SiC (α) was studied experimentally, and its band gap equals 3.0 eV.

CaF2 (Fm-3m, fluorite) was studied experimentally, and its band gap equals 11.8 eV.

As measured, Al2S3 (wurtzite, 298 K) is found to have a band gap of 4.1 eV.

SiO2 (amorphous, film, approximate, bulk-like oxide) was studied experimentally, and its band gap equals 8.9 eV.

As measured, Si (indirect, 0 K) is found to have a band gap of 1.2 eV.

As measured, Li2ZrTeO6 (R3) is found to have a band gap of 4.1 eV.

As measured, SnSe2 (indirect, bulk) is found to have a band gap of 1.0 eV.

HfSe2 (hexagonal, indirect) was studied experimentally, and its band gap equals 1.1 eV.

Tl3SbS3 (direct) was studied experimentally, and its band gap equals 1.5 eV.

As measured, Be0.07Mg0.21Zn0.72O (P63mc, film, wurtzite) is found to have a band gap of 4.0 eV.

As measured, SiC (β, exciton energy gap, low temperature, exciton binding energy not added) is found to have a band gap of 2.4 eV.

HfO2 (film, approximate) was studied experimentally, and its band gap equals 6.0 eV.